Reported measurements

Cu2ZnSnS4 (film, 3d5/2, SILAR film, for Sn) by measurement -> core-level binding energy 486.73 eV
Fe (2s, relative to Fermi level, for Fe) by measurement -> core-level binding energy 844.6 eV